Reported measurements

[experimental] CdO (rock-salt, 298 K): formation enthalpy = -257 kJ/mol
[experimental] Fe(NO3)3(H2O)9 (298 K): formation enthalpy = -3285.3 kJ/mol
[experimental] Fe3Al2Si3O12 (Ia-3d, almandine, assessed for consistency with phase equilibria, 298 K): formation enthalpy = -5265.5 kJ/mol
[experimental] NaCl: formation enthalpy = -410.5 kJ/mol
[experimental] KAl3Si3O10(OH)2 (muscovite, Al/Si disordered, 298.15 K): formation enthalpy = -5974.8 kJ/mol
[experimental] Ba3N2 (298 K): formation enthalpy = -376.1 kJ/mol
[experimental] Cu5FeS4 (bornite, 298.15 K): formation enthalpy = -371.6 kJ/mol
[experimental] La2O3 (298 K): formation enthalpy = -1800 kJ/mol
[experimental] GeO2 (hexagonal, 298 K): formation enthalpy = -557.82 kJ/mol
[experimental] Fe3O4: formation enthalpy = -1122.1 kJ/mol
[experimental] P (red, 298 K): formation enthalpy = -18 kJ/mol
[experimental] HgBr2(NH3)2: formation enthalpy = -398 kJ/mol
[experimental] LaSn3 (Pm-3m, AuCu3 type, 298 K): formation enthalpy = -253 kJ/mol
[experimental] CuO (tenorite): formation enthalpy = -155.6 kJ/mol
[experimental] BaCl2 (Pnma, α, PbCl2 type, 298 K): formation enthalpy = -859.4 kJ/mol
[experimental] BiCl3 (298 K): formation enthalpy = -379.1 kJ/mol